## K (low-temperature limit, from T^3 specific heat, calorimetric)
Lab-measured results
Debye temperature: 91 K

## W (from measurements near half the Debye temperature)
Lab-measured results
Debye temperature: 315 K

## Al2O3
Lab-measured results
Debye temperature: 1040 K

## Cu2O (cubic, from Hill average of single-crystal elastic constants, elastic, 293 K)
Lab-measured results
Debye temperature: 188 K

## NaClO3 (cubic, Hill average, from room-temperature elastic constants, elastic, 298 K)
Lab-measured results
Debye temperature: 322 K

## Ti (P63/mmc, hcp, calorimetric, 0 K)
Lab-measured results
Debye temperature: 426 K

## Ni (low-temperature limit, calorimetric, 10 to 26 K)
Lab-measured results
Debye temperature: 459 K

## Sn (calorimetric)
Lab-measured results
Debye temperature: 199 K

## CuGaS2 (tetragonal)
Lab-measured results
Debye temperature: 356 K

## K (low-temperature limit where available, calorimetric)
Lab-measured results
Debye temperature: 91 K

## Al55.0Li35.8Cu9.2 (icosahedral quasicrystal (Bergman-type), calorimetric)
Lab-measured results
Debye temperature: 359 K

## Nb0.62Pt0.38
Lab-measured results
Debye temperature: 336 K